Task: give the experimental result for U (Im-3m, γ (bcc), high-temperature linear part of Arrhenius plot, for Ni).
Answer: activation energy of diffusion 15.66 kcal/mol

Q: What activation energy of diffusion has been measured for Zr (polycrystal, for Zr, 1173 to 1473 K)?
A: 25.2 kcal/mol.

Task: give the experimental result for Ag (fcc, slight Arrhenius curvature, for Ag).
Answer: activation energy of diffusion 44.3 kcal/mol

Q: What activation energy of diffusion has been measured for Nb (for Mo)?
A: 131.2 kcal/mol.

Task: give the experimental result for Cu0.907Ni0.093 (polycrystal, for Zn, 1068 to 1313 K).
Answer: activation energy of diffusion 47.8 kcal/mol

Task: give the experimental result for Nb (chemical diffusion, 0.3-1.0 at.% C, for C, 1873 to 2393 K).
Answer: activation energy of diffusion 38 kcal/mol

Task: give the experimental result for Nb (for Nb).
Answer: activation energy of diffusion 96 kcal/mol

Q: What activation energy of diffusion has been measured for Fe0.9Ni0.1 (γ, chemical interdiffusion, for Ni, 1273 to 1563 K)?
A: 76.2 kcal/mol.

Task: give the experimental result for CuZn (β, beta brass, for Cu).
Answer: activation energy of diffusion 24.9 kcal/mol

Task: give the experimental result for Ti (polycrystal, beta, for Sc, 1213 to 1863 K).
Answer: activation energy of diffusion 32.4 kcal/mol

Q: What activation energy of diffusion has been measured for K (polycrystal, for Rb, 273 to 333 K)?
A: 8.78 kcal/mol.

Q: What activation energy of diffusion has been measured for TiO2 (P42/mnm, rutile, for Pb)?
A: 58 kcal/mol.

Task: give the experimental result for Sn (for Sn, along [001], 451 to 495 K).
Answer: activation energy of diffusion 25.6 kcal/mol

Q: What activation energy of diffusion has been measured for Ni (for Ni, 1422 to 1663 K)?
A: 65.9 kcal/mol.

Task: give the experimental result for Li (polycrystal, for Hg, 331 to 446 K).
Answer: activation energy of diffusion 14.18 kcal/mol

Task: give the experimental result for V (Im-3m, bcc, non-Arrhenius overall; higher of two activation energies, for V).
Answer: activation energy of diffusion 92.5 kcal/mol

Q: What activation energy of diffusion has been measured for Cd (alloy initially 4 at% Hg, for Hg, 429 to 475 K)?
A: 19.6 kcal/mol.

Task: give the experimental result for Ni (chemical diffusion, 0-0.93 at.% Mo, for Mo, 1423 to 1673 K).
Answer: activation energy of diffusion 68.9 kcal/mol

Q: What activation energy of diffusion has been measured for U (Im-3m, γ (bcc), least-squares fit to several data sets, for U)?
A: 26.5 kcal/mol.

Q: What activation energy of diffusion has been measured for Nb (for Co, 1347 to 2173 K)?
A: 61.43 kcal/mol.

Task: give the experimental result for Ag0.991Sb0.009 (tracer diffusion in homogeneous alloy; percentages taken as atomic, for Ag, 842 to 1163 K).
Answer: activation energy of diffusion 42.6 kcal/mol

Task: give the experimental result for Na (polycrystal, for Rb, 273 to 358 K).
Answer: activation energy of diffusion 8.49 kcal/mol

Task: give the experimental result for LiAl11O17 (P63/mmc, beta alumina, for Li, 473 to 673 K).
Answer: activation energy of diffusion 8.71 kcal/mol

Q: What activation energy of diffusion has been measured for Ag (for Au, 923 to 1223 K)?
A: 45.5 kcal/mol.

Q: What activation energy of diffusion has been measured for AuCd (198Au tracer, for Au, 576 to 877 K)?
A: 27.9 kcal/mol.

Task: give the experimental result for KAl2(AlSi3O10)(OH)2 (muscovite, cut mica, component holding 64% of argon, for Ar).
Answer: activation energy of diffusion 93 kcal/mol

Q: What activation energy of diffusion has been measured for Pd0.7Ag0.3 (foil not annealed, for D)?
A: 5.2 kcal/mol.

Q: What activation energy of diffusion has been measured for CaAl2Si7O18(H2O)6 (heulandite, self-diffusion of zeolitic water, mean of two runs, for H2O)?
A: 10.2 kcal/mol.

Q: What activation energy of diffusion has been measured for Mo0.55W0.45 (polycrystal, for Mo, 2173 to 2673 K)?
A: 103 kcal/mol.

Q: What activation energy of diffusion has been measured for Cu (for Au, 1084 to 1341 K)?
A: 50.75 kcal/mol.

Task: give the experimental result for Ag (dilute impurity, for Sn).
Answer: activation energy of diffusion 39.3 kcal/mol

Q: What activation energy of diffusion has been measured for Be (polycrystal, tritium tracer, arc-cast, for H, 473 to 1223 K)?
A: 4.4 kcal/mol.